Reported measurements

Q: What melting point has been measured for SiC (F-43m, 3C)?
A: 3100 K.

Q: What melting point has been measured for Cl2 (solid)?
A: 171 K.

Q: What melting point has been measured for Mo (Im-3m, bcc)?
A: 2900 K.

Task: give the experimental result for InSb (F-43m, zinc blende).
Answer: melting point 809 K